Measurements on Na2S2O3(H2O)5 (monoclinic, 298 K) yield a formation enthalpy of -2602 kJ/mol.

Measurements on MgCO3 (298 K) yield a formation enthalpy of -1115 kJ/mol.

Measurements on (NH4)3PO4(H2O)3 (298 K) yield a formation enthalpy of -2555.6 kJ/mol.

Measurements on AlF3 (R32, D0_14 type, 298 K) yield a formation enthalpy of -1510.4 kJ/mol.